Laboratory data

Researchers measured SrS and found that its density is 3.65 g/cm³. When Bi (rhombohedral, 293 K) is measured, the density is 9.79 g/cm³. When FeS2 (pyrite, 298 K) is measured, the density is 5.06 g/cm³. Researchers measured K2Na6Al8Si9O34 (nepheline) and found that its density is 2.6 g/cm³. When Fe2O3 (R-3c, haematite, 296 K) is measured, the density is 5.262 g/cm³. Researchers measured NaCa4Si8O20F(H2O)8 (natroapophyllite, calculated from X-ray cell) and found that its density is 2.3 g/cm³. Researchers measured WS2 (hexagonal, 298 K) and found that its density is 7.5 g/cm³. When La4O4Se3 (directly measured density) is measured, the density is 6.19 g/cm³. When Er (293 K) is measured, the density is 9.006 g/cm³. When Ga (face-centred orthorhombic, 293 K) is measured, the density is 5.91 g/cm³. Researchers measured Tl4Sn5S12 (triclinic, calculated from X-ray cell) and found that its density is 5.57 g/cm³. When NiSe2 (Pa-3, powder, pyrite, 298 K) is measured, the density is 6.72 g/cm³. Researchers measured S (290 K) and found that its density is 2.0522 g/cm³. Researchers measured Rh5Ge3 (Pbam, orthorhombic) and found that its density is 11 g/cm³. Researchers measured S (beta (monoclinic)) and found that its density is 1.982 g/cm³. Researchers measured Cu (polycrystal, electrodeposited, pyrophosphate bath, fine-grained) and found that its density is 8.926 g/cm³. Researchers measured Na3AlF6 (cryolite) and found that its density is 2.965 g/cm³. Researchers measured Mg3(AsO4)2(H2O)8 (C2/m, hörnesite, calculated from X-ray cell) and found that its density is 2.602 g/cm³. When TaP2 is measured, the density is 8.41 g/cm³. When Cu11.75Sn0.25Sb4S13 (cubic, calculated from X-ray cell) is measured, the density is 5.0364 g/cm³. When CuFeS2 (chalcopyrite, specific gravity) is measured, the density is 4.3 g/cm³. When FeS2 (Pa-3, pyrite, specific gravity) is measured, the density is 5.01 g/cm³. Researchers measured Li (78 K) and found that its density is 0.5454 g/cm³. When In3P2O8 (cubic, calculated from X-ray cell) is measured, the density is 5.12 g/cm³.